Laboratory data

- Pb4FeSb6S14 (at 546 nm, jamesonite, R2, maximum reflectance polarisation, in air): reflectance (lab-measured) 44 %
- Ag (film, at 320 nm, approximate): reflectance (lab-measured) 4 %
- Cu6TlSe4 (at 640 nm, sabatierite, R1 of anisotropic section): reflectance (lab-measured) 24 %
- InSb (at 413.3 nm, calculated from measured n and k): reflectance (lab-measured) 42 %